Values from experiment

Na2Mg(SO4)2(H2O)4 (P21/c, at 589 nm, bloedite, least principal value) | experimental | refractive index 1.483
Al2O3 (R-3c, at 2000 nm, sapphire) | experimental | refractive index 1.76
Mg2SiO4 (at 589 nm, β, grown with 5% brucite mineralizer, greatest principal value) | experimental | refractive index 1.704
SrTiO3 (at 633 nm, cubic) | experimental | refractive index 2.38
ZnFe4(SO4)6(OH)2(H2O)18 (P-1, at 589 nm, zincocopiapite, greatest principal value) | experimental | refractive index 1.586
YAlO3 (Pnma) | experimental | refractive index 1.96
Ca2Al2SiO7 (P-421m, at 589 nm, gehlenite, in the basal plane) | experimental | refractive index 1.667
CdGeAs2 (at 10600 nm, along c, 293 K) | experimental | refractive index 3.59